Experimental results

Ga (orthorhombic) by measurement -> resistivity 13.6 μΩ cm